Measurements on Mn0.2Ge0.8Te (Fm-3m, NaCl type) yield a unit cell of a = 5.93 Å.
By experiment, one obtains for TiOSO4(H2O) a unit cell of a = 8.598 Å, b = 9.788 Å.
By experiment, one obtains for KNbO3 (Pm-3m, cubic perovskite type (E21)) a unit cell of a = 4.02 Å.
By experiment, one obtains for V48Fe12Ti30Cr10 (Im-3m, bcc) a unit cell of a = 3.038 Å.